composition & method & unit cell \\
\hline
PrNiGe3 (SmNiGe3 type) & experiment & a = 21.779 Å, b = 4.105 Å, c = 4.144 Å \\